Reported measurements

## C (powder, graphite, graphitized carbon black (Sterling MT), for n-C11H24)
Experimental results
heat of adsorption: 18 kcal/mol

## Pd ((111) face, fcc, for NO)
Experimental results
heat of adsorption: 31 kcal/mol